composition, source, heat of fusion [kJ/mol]
SO3, measured, 7.53
H3PO4, measured, 13.4
Al2S3, measured, 66
Tm, measured, 16.82
Zr, measured, 19.25
Tl4SiSe4, measured, 17.6
PbF2 (β), measured, 14.728
"K (Im-3m, bcc)", measured, 2.39
Ag, measured, 11.27
Pb, measured, 4.895
P4O6, measured, 14.06
Ti, measured, 15.5